Experimental results

When PbSe (300 K) is measured, the elastic constant C12 is 19 GPa.

When AgCl (80 K) is measured, the elastic constant C12 is 39 GPa.